- SnO2 (electrical measurements): band gap (measured) 3.4 eV
- C (Fd-3m, diamond, natural diamond): band gap (measured) 5.54 eV